Laboratory data

Measurements on Si (at surface, 20 cN load, 10 s dwell, 300 K) yield a microindentation hardness of 9.63 GPa.
By experiment, one obtains for SiO2 (amorphous, fused quartz) a microindentation hardness of 10 GPa.